Beryllia is an insulator. Its band gap is 10.6 eV. With a band gap of around 4.2 eV, beryllium selenide is a wide-gap material.